Measured properties

As2S3 (amorphous, adiabatic) by measurement -> bulk modulus 13 GPa
AgCl (Fm-3m, rock salt, from stiffness constants) by measurement -> bulk modulus 44.17 GPa
La (α, 298 K) by measurement -> bulk modulus 27.9 GPa
Ne (solid, measurement temperature between 1 and 300 K) by measurement -> bulk modulus 1 GPa
SiO2 (amorphous, fused silica) by measurement -> bulk modulus 37.3 GPa
Mg3Al2Si3O12 (Ia-3d, garnet (pyrope)) by measurement -> bulk modulus 166 GPa
RbCl (adiabatic, 298 K) by measurement -> bulk modulus 16.2 GPa
BaSe (Fm-3m, rock-salt) by measurement -> bulk modulus 36 GPa
Fe2SiO4 (isothermal, isotropic average, 300 K) by measurement -> bulk modulus 136.7 GPa
GaN (hexagonal, derived from measured elastic constants) by measurement -> bulk modulus 210 GPa
LiCl (adiabatic) by measurement -> bulk modulus 31.8 GPa
CsI (isothermal, 298 K) by measurement -> bulk modulus 11.89 GPa